compound & method & unit cell \\
\hline
Hg2Cl2 (I4/mmm, D3_1 type) & experiment & a = 4.47 Å, c = 10.91 Å \\